Experiments find that PtAs2 (Pa-3, sperrylite, pyrite type, for Pt-As) has a bond length of 2.5 Å.

Experiment gives InN (cubic, for In-N, 300 K) a bond length of 2.2 Å.

Experiment gives SrCr2O7 (P42/nmc, Cr(1), terminal O, trans to bridging O, for Cr-O) a bond length of 1.7 Å.

Experiment gives Pd4S (P-421c, tetragonal, Pd4Se type, for Pd-S) a bond length of 2.3 Å.